Reported measurements

Task: give the experimental result for V5Si3 (298.15 K).
Answer: heat capacity 171 J/(mol K)